Q: What unit cell has been measured for Fe3S4 (R-3m, hexagonal axes, composition uncertain)?
A: a = 3.47 Å, c = 34.5 Å.

Task: give the experimental result for CaZrSi2O7 (gittinsite, natural, Mongolia).
Answer: unit cell a = 6.89 Å, b = 8.69 Å, c = 4.71 Å

Q: What unit cell has been measured for GaSb (cubic)?
A: a = 6.1 Å.

Task: give the experimental result for PuF3 (P63/mmc, LaF3 type (tysonite)).
Answer: unit cell a = 4.09 Å, c = 7.25 Å

Task: give the experimental result for Ca6Al2(SO4)3(OH)12(H2O)26 (ettringite).
Answer: unit cell a = 11.23 Å, c = 21.48 Å

Task: give the experimental result for InTeCl (monoclinic).
Answer: unit cell b = 14.07 Å

Task: give the experimental result for As (R-3m, A7).
Answer: unit cell a = 3.77 Å, c = 10.56 Å

Task: give the experimental result for Lu2SiO5 (B2/b setting, unique axis c, gamma 122.20 deg).
Answer: unit cell a = 14.25 Å, b = 10.24 Å, c = 6.64 Å

Task: give the experimental result for Nb0.08Rh0.92 (α Rh solid solution).
Answer: unit cell a = 3.83 Å

Task: give the experimental result for Ce2Zr2.88Ba0.04Nb0.08(MoO4)9 (R-3c, ceramic, trigonal, 298 K).
Answer: unit cell a = 9.84 Å, c = 58.9 Å

Q: What unit cell has been measured for Ni3C (h.c.p. Ni atoms, interstitial A3 type)?
A: a = 2.65 Å, c = 4.34 Å.

Task: give the experimental result for PbNb2O6 (orthorhombic, related to tetragonal tungsten bronze).
Answer: unit cell a = 17.51 Å, b = 17.81 Å

Q: What unit cell has been measured for NbOBr2 (NbOCl2 type)?
A: a = 14.03 Å, b = 3.93 Å, c = 7.1 Å.

Task: give the experimental result for H0.5Mn1.25(H2O)2.5BP2O8 (hexagonal).
Answer: unit cell a = 9.65 Å, c = 15.79 Å

Task: give the experimental result for Co (Fm-3m, fcc, high-temperature phase).
Answer: unit cell a = 3.54 Å

Task: give the experimental result for Ca4MgH6(BO3)4(CO3)2 (borcarite).
Answer: unit cell a = 17.52 Å, b = 8.4 Å, c = 4.46 Å